Measured properties

composition & method & thermal conductivity [W/(m K)] \\
\hline
Be3Al2Si6O18 (P6/mcc, beryl, natural aquamarine, along a, 311 K) & experiment & 4.4 \\
Pt (very pure, 293 K) & experiment & 71 \\
C (ceramic, graphite, corrected to zero porosity, 1473 K) & experiment & 55 \\
Ge (polycrystal, 298 K) & experiment & 54 \\
Y4Al2O9 (ceramic, YAM, dense, includes photon contribution, 1253 K) & experiment & 2.8 \\
W (Im-3m, bcc, 1100 K) & experiment & 117 \\
Pb0.99In0.01Te (film, 3e+18 carriers per cm³, n-type, polycrystalline film, total, 300 K) & experiment & 1.5 \\
Pt0.899Ir0.101 (373 K) & experiment & 31 \\
Bi2Se3 (polycrystal, n-type, fiber, 298 K) & experiment & 0.84 \\
Al (commercial purity, 373 K) & experiment & 205 \\
C (diamond, 200 K) & experiment & 4000 \\
CaCO3 (R-3c, calcite, along c, 673 K) & experiment & 2.1 \\